compound, source, solid solubility [per cm³]
"Si (for Bi, 1373 K)", lab-measured, 1.5e+17
"SiC (P63mc, 4H, maximum, grown by sublimation sandwich method, for Al)", lab-measured, 2e+21